Measured properties

By experiment, one obtains for Fe2Ta a melting point of 1780 °C.